Values from experiment

compound & method & unit cell \\
\hline
Y0.6Al2.8Si9.2O1.1N14.9 (α-sialon (α-Si3N4 type), trigonal) & experiment & a = 7.83 Å, c = 5.69 Å \\
HLaTiO4 (P4/nmm, deuterated, DLaTiO4) & experiment & a = 3.72 Å, c = 12.31 Å \\
Y2SiO5 & experiment & a = 10.41 Å, b = 6.72 Å, c = 12.49 Å \\
LaGaO3 (orthorhombic perovskite, Pnma setting, 298 K) & experiment & a = 5.49 Å, b = 7.77 Å, c = 5.52 Å \\
Ce2SnS5 (orthorhombic, La2SnS5 type) & experiment & a = 11.24 Å, b = 7.86 Å, c = 3.95 Å \\
WSe2 (2H) & experiment & a = 3.28 Å, c = 12.94 Å \\
TlHoSe2 (monoclinic) & experiment & a = 7.23 Å, b = 16.31 Å, c = 4.21 Å \\
HgBr(SCN) (monoclinic) & experiment & a = 6.24 Å, b = 4.28 Å, c = 8.74 Å \\
KTaO3 (Pm-3m, cubic perovskite) & experiment & a = 3.99 Å \\
Tl (P63/mmc, hcp, 291 K) & experiment & a = 3.46 Å, c = 5.53 Å \\
Ti5Cr7Fe17 (I-43m, chi, alpha-Mn type) & experiment & a = 8.9 Å \\
NH4H2PO3 (monoclinic) & experiment & a = 6.28 Å, b = 8.24 Å, c = 8.91 Å \\
LiFePO4 (olivine, Pnma setting) & experiment & a = 10.33 Å, b = 6.01 Å, c = 4.69 Å \\
RuSb2 (loellingite, 298 K) & experiment & a = 5.95 Å \\
Ag (cubic, 298 K) & experiment & a = 4.09 Å \\
Ba2InSbO6 (cubic, doubled perovskite cell) & experiment & a = 8.27 Å \\
CdS (F-43m, film, cubic (zincblende), chemical bath deposited on glass, annealed in N2 at 250 C) & experiment & a = 5.8 Å \\
CuMnGaO4 (Fd-3m, spinel) & experiment & a = 8.36 Å \\
Mn7C3 (P31c, hexagonal) & experiment & a = 13.87 Å, c = 4.53 Å \\
LiAl0.7Co0.3O2 (R-3m, powder, layered α-NaFeO2 type, annealed at 800 °C) & experiment & c = 14.17 Å \\
MoOCl2 (monoclinic cell) & experiment & a = 12.77 Å, b = 3.76 Å, c = 6.54 Å \\
NaCdSbS3 (monoclinic) & experiment & a = 8.13 Å, b = 8.13 Å, c = 17.26 Å \\
Mg5(CO3)4(OH)2(H2O)4 (hydromagnesite) & experiment & a = 10.11 Å, b = 8.97 Å, c = 8.38 Å \\
(NH4)2MnCl4(H2O)2 (P42/mnm, K2CuCl4(H2O)2 type, tetragonal) & experiment & c = 8.24 Å \\
Fe3C (orthorhombic) & experiment & a = 4.53 Å, b = 5.09 Å, c = 6.74 Å \\
CoBr2(H2O)2 (low-temperature packing arrangement, chains along b, 77 K) & experiment & a = 14.2 Å, c = 9.04 Å \\
Pb2Hg (face-centred tetragonal) & experiment & a = 4.97 Å, c = 4.5 Å \\
BaAg2Sn2 (I4/mmm, ThCr2Si2 type) & experiment & a = 4.81 Å, c = 11.35 Å \\
GaAs (cubic) & experiment & a = 5.65 Å \\
Li2B4O7 & experiment & a = 9.47 Å \\
Ho1.32Pb1.68Ge1.67Se7 (hexagonal) & experiment & a = 10.38 Å, c = 6.65 Å \\
Cu2Pb5(SO4)3(CO3)(OH)6 (caledonite) & experiment & c = 6.56 Å \\